Measured properties

Pb3Au was studied experimentally, and its superconducting temperature equals 4.4 K. LaPtSi was studied experimentally, and its superconducting temperature equals 3.3 K. MgB2 (polycrystal, undoped Fe-sheathed tape, minor MgO) was studied experimentally, and its superconducting temperature equals 37.9 K. As measured, NbN (zero field) is found to have a superconducting temperature of 16 K. As measured, TmRh4B4 is found to have a superconducting temperature of 9.8 K. (Ti0.2Zr0.2Nb0.2Hf0.2Ta0.2)C (Fm-3m, NaCl type, prepared by spark plasma sintering) was studied experimentally, and its superconducting temperature equals 2.35 K. As measured, Tl2Ba2Ca2Cu3O10 (polycrystal, Tl 2-2-2-3, bulk transition) is found to have a superconducting temperature of 110 K. As measured, La1.8Sr0.2Cu0.99Cr0.01O4 (onset, nominal oxygen content) is found to have a superconducting temperature of 23 K. Ba0.6K0.4BiO3 (film, onset, about 8 K broad) was studied experimentally, and its superconducting temperature equals 24 K. Ti0.5Nb0.25Hf0.25 (polycrystal, bcc, cold-worked 99.9%) was studied experimentally, and its superconducting temperature equals 6.9 K. As measured, Nb0.25V0.05Ti0.7 (Im-3m, β (bcc)) is found to have a superconducting temperature of 7.7 K. Hg0.8Tl0.2Ba2Ca3Cu4O10 (ceramic, onset, as-synthesized) was studied experimentally, and its superconducting temperature equals 98 K. As measured, Mo5.25Nb0.75Se8 (R-3, Mo6PbS8 type) is found to have a superconducting temperature of 6.2 K. PrOs4Sb12 (filled skutterudite) was studied experimentally, and its superconducting temperature equals 1.85 K. Ti0.75Zr0.25 (P63/mmc, α (hcp)) was studied experimentally, and its superconducting temperature equals 1.2 K. Ba0.65K0.35BiO3 (onset) was studied experimentally, and its superconducting temperature equals 32 K. As measured, TlBa2Ca3Cu4O11 (Tl 1234) is found to have a superconducting temperature of 122 K. As measured, Nd1.855Ce0.145CuO4 (film, completion of transition, (1-10) film on SrTiO3, optimally annealed) is found to have a superconducting temperature of 6.3 K. As measured, ZrN (Fm-3m, B1) is found to have a superconducting temperature of 10 K. As measured, YBa2Cu3O6.92 (ceramic, onset of transition) is found to have a superconducting temperature of 91.5 K. As measured, Mo0.61Ru0.39 is found to have a superconducting temperature of 7.2 K. As measured, Sn is found to have a superconducting temperature of 3.77 K. NbC (onset, NbC phase in sintered diamond-Nb composite) was studied experimentally, and its superconducting temperature equals 12.6 K. Bi2Sr2CaCu2O8 (Bi2212, varies with oxygen content) was studied experimentally, and its superconducting temperature equals 85 K.